[measured] KCd(NCO)3 (Pnma, terminal N, for Cd-N): bond length = 2.3 Å
[measured] BrF4Sb2F11 (monoclinic, equatorial F in BrF4 cation, for Br-F): bond length = 1.8 Å
[measured] GdSrAlO4 (apical oxygen, average over mixed Gd/Sr site, for Gd-O, along c): bond length = 2.5 Å
[measured] NaCa2Al4(CO3)4(OH)8Cl (P4/nmm, tunisite, for Na-Cl): bond length = 3.1 Å
[measured] Cu12Sb4S13 (I-43m, tetrahedrite, Cu(2)-S(2), for Cu-S): bond length = 2.3 Å
[measured] Hf (α, for Hf-Hf): bond length = 3.1 Å
[measured] ZrI4 (β, shortest (terminal) of three M-X distances in the MX6 octahedron, for Zr-I): bond length = 2.7 Å
[measured] V3Si (Pm-3n, A15, for V-V): bond length = 2.4 Å
[measured] AlF3 (rhombohedral, first Al site, for Al-F): bond length = 1.8 Å
[measured] Fe2O3 (maghemite, octahedral Fe site, for Fe-O): bond length = 2.1 Å
[measured] NiF2 (P42/mnm, rutile, two equal bonds of MX6 octahedron, for Ni-F): bond length = 2 Å
[measured] K2BaCo(NO2)6 (Fm-3, for K-O): bond length = 3.1 Å
[measured] Ba2CuF6 (shortest equatorial bonds of elongated CuF6 octahedron, for Cu-F): bond length = 1.9 Å
[measured] HfTe5 (orthorhombic, shortest metal-anion distance, for Hf-Te): bond length = 2.9 Å
[measured] InSb (for In-Sb): bond length = 2.8 Å
[measured] Tl2Mo6Se6 (P63/m, Tl2Mo6Se6 type, within Mo3 triangle, for Mo-Mo): bond length = 2.7 Å
[measured] MgSe (Fm-3m, NaCl type, mean octahedral M-X distance, for Mg-Se): bond length = 2.7 Å
[measured] GeP (I4mm, powder, tetragonal high-pressure phase (distorted NaCl), quenched, for Ge-P): bond length = 2.4 Å
[measured] HgO (Pnma, montroydite, orthorhombic, for Hg-O): bond length = 2 Å
[measured] BeO (zincite, mean over the polyhedron, for Be-O): bond length = 1.7 Å
[measured] NiSbS (P213, ullmannite, cobaltite type, for S-Sb): bond length = 2.4 Å
[measured] In2Mo6Se6 (hexagonal chain compound, for In-Se): bond length = 3.4 Å
[measured] Al2O3 (R-3c, sapphire, three shorter bonds of the octahedron, for Al-O): bond length = 1.9 Å
[measured] Sr2Mg(BO3)2 (average over the Sr coordination shell, for Sr-O): bond length = 2.7 Å
[measured] Na3TlO2 (Pnma, shortest Tl-O distance, for Tl-O): bond length = 2.3 Å
[measured] KNaFeSi4O10 (P-1, phenaxite, shortest of several, for Si-O): bond length = 1.6 Å
[measured] CdSe (F-43m, sphalerite type, for Cd-Se): bond length = 2.6 Å
[measured] Li4MgReO6 (C2/m, four longer bonds of compressed octahedron, for Re-O): bond length = 2 Å
[measured] FePS3 (one of three inequivalent bond pairs in MS6 octahedron, for Fe-S): bond length = 2.5 Å
[measured] PrBa2Cu3O7 (orthorhombic, Pr-O(2) bond, for Pr-O): bond length = 2.4 Å
[measured] LiNi0.85Co0.15O2 (R-3m, 3a site, average over mixed cations, for Co-O): bond length = 2 Å
[measured] Fe2O3 (R-3c, hematite, three shorter bonds of distorted octahedron, for Fe-O): bond length = 1.9 Å